Experiment gives SmCl3(H2O)6 (paramagnetic hyperfine splitting, slow relaxation, for Sm, 4.2 K) a hyperfine field of 3450 kOe.